GaN (film, 3e+18 carriers per cm³, p-type, Mg-doped, 298 K) | experimental | hole mobility 9 cm²/(V s)